Table 8. Forbidden gap of some solids
Material	E_g (eV)
CsCdDySe3	2.57
CsOs2O6	0